Laboratory data

Experiments find that ZrO2 (ceramic, 5% porosity) has a Young's modulus of 150 GPa.
Experiments find that W (polycrystal, bcc, drawn fibre, 13 um diameter, tensile) has a Young's modulus of 407 GPa.
Experiments find that SiC (F-43m, zincblende) has a Young's modulus of 455 GPa.
Experiments find that Ti (commercially pure) has a Young's modulus of 112 GPa.